Reported measurements

Ta (older Pb reference scale, 80 K) was studied experimentally, and its Seebeck coefficient equals 0.78 μV/K.
Co2MnGe (300 K) was studied experimentally, and its Seebeck coefficient equals -15 μV/K.
Pd (1000 K) was studied experimentally, and its Seebeck coefficient equals -31 μV/K.